As measured, Hf (573 K) is found to have a thermal conductivity of 21 W/(m K).